composition, source, bond length [Å]
"Ni80P20 (amorphous, film, asymmetric line shape fit, for P-Ni, 78 K)", measured, 2.23
"RbMnCl3(H2O)2 (β, water H2O(2), first H, for O-H)", measured, 0.85
"KH3(SeO3)2 (Pbcn, middle of three Se-O bonds, for Se-O)", measured, 1.707
"InGaZnO4 (powder, for Zn-O)", measured, 1.99
"NaB3N2H12 (P63/m, hexagonal, shortest distance, for Na-H)", measured, 2.22
"BaCl2(H2O)2 (water molecule 2, H-bond O...Cl 3.180 A, for O-H)", measured, 0.965
"Ga2Br3 (Pnma, for Ga-Ga)", measured, 2.43
"Fe (Im-3m, α, bcc, for Fe-Fe)", measured, 2.485
"Cd (hcp, for Cd-Cd, 293 K)", measured, 2.978
"(Ca2Al(OH)6)2SO4(H2O)6 (R-3, for Al-O)", measured, 1.909
Rb2S (for Rb-S), measured, 3.312
"Cd2Re2O7 (mean cation-oxygen distance, for Re-O)", measured, 1.93
"Cs (bcc, for Cs-Cs)", measured, 5.27
Zn (for Zn-Zn), measured, 2.6648
NaBr (for Na-Br), measured, 2.99
"NaSn2F5 (non-bridging fluorine, for Sn-F)", measured, 2.07
"BiVO4 (I41/amd, dreyerite, zircon type, for Bi-O)", measured, 2.41
LiAs (for Li-As), measured, 2.78
"ClF2SbF6 (P-1, Sb(2) site, shortest, for Sb-F)", measured, 1.85
"XeF2 (tetragonal, corrected for thermal motion, for Xe-F)", measured, 2
"CaCu2Si2 (I4/mmm, ThCr2Si2 type, for Si-Si)", measured, 2.32
"H2O (P63/mmc, ice Ih, for O-H)", measured, 0.985
"GaN (hexagonal, for Ga-N)", measured, 1.95
"MgAl3BSiO9 (Pnma, grandidierite, mean over Al1 site AlO6 octahedron, for Al-O, 298 K)", measured, 1.8981